Laboratory data

As measured, CoO (303 K) is found to have a bulk modulus of 183.9 GPa.